Laboratory data

CoSi2 (approximate) by measurement -> vacancy formation energy 1.1 eV
Mg by measurement -> vacancy formation energy 0.9 eV
W by measurement -> vacancy formation energy 3.5 eV
Ni76.5Al23.5 (effective enthalpy, 76.5 at.% Ni, for Ni) by measurement -> vacancy formation energy 2 eV
FeAl (approximate literature value) by measurement -> vacancy formation energy 0.7 eV
Al (monovacancy, trapping model analysis) by measurement -> vacancy formation energy 0.66 eV
Si (high-purity bulk, annealed in hydrogen) by measurement -> vacancy formation energy 4 eV
Fe (bcc) by measurement -> vacancy formation energy 1.8 eV
C (graphite, experimental estimate) by measurement -> vacancy formation energy 7 eV
Nb (bcc) by measurement -> vacancy formation energy 2.5 eV
Cu (monovacancy, trapping model analysis) by measurement -> vacancy formation energy 1.3 eV
Ag by measurement -> vacancy formation energy 1.1 eV